{"formula": "UB2C (polycrystal, β, rhombohedral, approximate; sample has ~10% UBC impurity)", "source": "measured", "Curie temperature [K]": 75}
{"formula": "Ni0.401Pd0.599 (polycrystal, approximate, annealed, from thermal expansion)", "source": "measured", "Curie temperature [K]": 467}
{"formula": "Pr0.6Pb0.4MnO3", "source": "measured", "Curie temperature [K]": 254}
{"formula": "Co2VO4 (Fd-3m, spinel)", "source": "measured", "Curie temperature [K]": 160}
{"formula": "Ni54.37Mn21.24Ga24.39 (powder, on heating, stress-relief annealed in argon)", "source": "measured", "Curie temperature [K]": 353}
{"formula": "Ni47.75Mn37.05In15.20 (austenite, austenite phase, in 200 Oe; transforms to martensite on cooling near 277 K)", "source": "measured", "Curie temperature [K]": 297}
{"formula": "BaFe12O19", "source": "measured", "Curie temperature [K]": 725}
{"formula": "Ni1.2Fe1.7Sb0.1O4", "source": "measured", "Curie temperature [K]": 820}